RbCl (Fm-3m, rock salt, Hill average of single-crystal elastic constants, 300 K) by measurement -> transverse speed of sound 1.65 km/s
KCl (isotropic average from single-crystal constants, 500 K) by measurement -> transverse speed of sound 2.08 km/s
MnF2 (P42/mnm, rutile, isotropic Hill average from single-crystal elastic constants, 298 K) by measurement -> transverse speed of sound 2.804 km/s
Ag (along [100], 293 K) by measurement -> transverse speed of sound 2.07 km/s
TeO2 (slow shear wave) by measurement -> transverse speed of sound 0.62 km/s
MgO (Fm-3m, rock salt, Hill average of single-crystal elastic constants, 298 K) by measurement -> transverse speed of sound 6.046 km/s
KCl (Fm-3m, rock salt, Hill average from single-crystal elastic constants, 295 K) by measurement -> transverse speed of sound 2.18 km/s
Fe3Si (along [111], 293 K) by measurement -> transverse speed of sound 3.13 km/s
NaCl (Fm-3m, halite) by measurement -> transverse speed of sound 2.65 km/s
ZnO by measurement -> transverse speed of sound 2.72 km/s
Mg0.8Fe0.2SiO3 (bronzite (orthopyroxene), displacement along [100], along [010]) by measurement -> transverse speed of sound 4.812 km/s
NH4Br (solid, polarised along [1-10], along [110], 293 K) by measurement -> transverse speed of sound 2.25 km/s